Values from experiment

## U3Si
Experimental results
thermal conductivity: 17 W/(m K)

## Ti (P63/mmc, α (hcp), 273 to 373 K)
Experimental results
thermal conductivity: 18 W/(m K)

## Cd (291 K)
Experimental results
thermal conductivity: 92.9 W/(m K)

## Zr (273 to 373 K)
Experimental results
thermal conductivity: 24.7 W/(m K)

## TlBr0.42I0.58 (CsCl type)
Experimental results
thermal conductivity: 0.544 W/(m K)

## H2O (ice, freshwater ice, close to 0 °C, approximate, 273 K)
Experimental results
thermal conductivity: 2.22 W/(m K)

## Yb0.056Y0.944Al3(BO3)4 (300 K)
Experimental results
thermal conductivity: 4.7 W/(m K)

## C (graphite, pyrolytic graphite, perpendicular to layers, along c, 300 K)
Experimental results
thermal conductivity: 5.7 W/(m K)